{"formula": "Sr2CoWO6 (B-site ordered perovskite)", "source": "experimental", "Néel temperature [K]": 24}
{"formula": "MnSi (P213, cubic B20, helimagnetic ordering, zero field)", "source": "experimental", "Néel temperature [K]": 29}
{"formula": "Mn5Si3 (orthorhombic, lower transition, collinear to non-collinear antiferromagnetism)", "source": "experimental", "Néel temperature [K]": 68}
{"formula": "FeSn", "source": "experimental", "Néel temperature [K]": 373}
{"formula": "Cu(NH3)4SO4(H2O)", "source": "experimental", "Néel temperature [K]": 0.43}
{"formula": "Er2Ti2O7 (Fd-3m, pyrochlore, zero field)", "source": "experimental", "Néel temperature [K]": 1.2}
{"formula": "MnBr2 (hexagonal)", "source": "experimental", "Néel temperature [K]": 2.16}
{"formula": "Dy (antiferromagnetic to paramagnetic transition)", "source": "experimental", "Néel temperature [K]": 179}
{"formula": "Li(NH3)4 (hexagonal, approximate, inferred from minimum in 1/chi vs T)", "source": "experimental", "Néel temperature [K]": 20}
{"formula": "YBa2(Cu0.9Fe0.1)3O6.1 (Cu(2) site order, Fe-57 probe)", "source": "experimental", "Néel temperature [K]": 415}
{"formula": "Fe2O3 (R-3c, haematite)", "source": "experimental", "Néel temperature [K]": 965}
{"formula": "CrSe (hexagonal)", "source": "experimental", "Néel temperature [K]": 300}
{"formula": "Fe2O3 (ε, fine-particle material with about 10% vacancies)", "source": "experimental", "Néel temperature [K]": 480}
{"formula": "CoAlRhO4", "source": "experimental", "Néel temperature [K]": 24}
{"formula": "YbBa2Cu3O7 (powder, Yb sublattice ordering)", "source": "experimental", "Néel temperature [K]": 0.33}
{"formula": "La2MgIrO6 (double perovskite, weak ferromagnetic insulator)", "source": "experimental", "Néel temperature [K]": 12}
{"formula": "YbCl3", "source": "experimental", "Néel temperature [K]": 0.6}
{"formula": "Ga1.2Fe0.8O3", "source": "experimental", "Néel temperature [K]": 210}
{"formula": "Tb", "source": "experimental", "Néel temperature [K]": 227.5}
{"formula": "DyBa2Cu3O7 (Dy ordering)", "source": "experimental", "Néel temperature [K]": 0.93}
{"formula": "CaFeSi2O6 (hedenbergite, monoclinic pyroxene)", "source": "experimental", "Néel temperature [K]": 35}
{"formula": "GeFe2O4 (normal spinel)", "source": "experimental", "Néel temperature [K]": 11}
{"formula": "Sr2CuO2Cl2 (I4/mmm, K2NiF4 type)", "source": "experimental", "Néel temperature [K]": 251}
{"formula": "UCu5 (F-43m, AuBe5 type)", "source": "experimental", "Néel temperature [K]": 15}
{"formula": "Fe0.87Co0.13S (P63/mmc, polycrystal, NiAs type)", "source": "experimental", "Néel temperature [K]": 680}
{"formula": "CePd2Si2 (approximate value)", "source": "experimental", "Néel temperature [K]": 10}
{"formula": "Er2Fe3Si5 (P4/mnc, Sc2Fe3Si5 type)", "source": "experimental", "Néel temperature [K]": 2.85}
{"formula": "Tb", "source": "experimental", "Néel temperature [K]": 230.2}
{"formula": "Er (antiferromagnetic (helical or modulated) to paramagnetic transition)", "source": "experimental", "Néel temperature [K]": 85}
{"formula": "Mn (α-bcc)", "source": "experimental", "Néel temperature [K]": 100}
{"formula": "CeIn3 (Pm-3m, AuCu3 type, approximate value)", "source": "experimental", "Néel temperature [K]": 10}
{"formula": "NaNiF3 (Pnma, orthorhombic distorted perovskite)", "source": "experimental", "Néel temperature [K]": 156}